Reported measurements

Measurements on Mg5(CO3)4(OH)2(H2O)4 (hydromagnesite, 298.15 K) yield a formation enthalpy of -6514.9 kJ/mol. Measurements on SiO2 (low-tridymite, 298 K) yield a formation enthalpy of -907.5 kJ/mol. By experiment, one obtains for Cs2ZrBr6 (298 K) a formation enthalpy of -1665 kJ/mol. Measurements on Ca3B2O6 (298 K) yield a formation enthalpy of -3420 kJ/mol.